In the laboratory, NaAlSi2O6 (at 589 nm, jadeite) shows a birefringence of 0.012.
According to lab measurements, Al2Si4O10(OH)2 (at 589 nm, pyrophyllite) has a birefringence of 0.048.
According to lab measurements, CaTiSiO5 (at 589 nm, titanite) has a birefringence of 0.12.
In the laboratory, Be3Al2Si6O18 (P6/mcc, at 589 nm, beryl, natural emerald, Cr-bearing variety) shows a birefringence of 0.008.
According to lab measurements, KH2PO4 (at 589 nm, negative uniaxial) has a birefringence of 0.041.